It takes 2.41 eV to lift an electron across the band gap of Li₂PbGeS₄. The conduction band of ZnGa₆Pb₅S₁₅ lies about 2.32 eV above its valence band.